Tl3AsS4 is a semiconductor with a bandgap of 1.8 eV. How wide is the bandgap in GaAs? It's approximately 1.42 eV.